- As2S3 (orpiment): monoclinic angle β (experimental) 90.45 °
- NaB5O6(OH)4(H2O)3 (sborgite): monoclinic angle β (experimental) 112.83 °
- Cu11In9 (CuAl type): monoclinic angle β (experimental) 54.49 °
- NaCaB5O9(H2O)5 (probertite): monoclinic angle β (experimental) 100.3 °